AlN (ceramic, 293 K) by measurement -> Vickers hardness 13 GPa
Sc2Ir6B (Fm-3m) by measurement -> Vickers hardness 9.27 GPa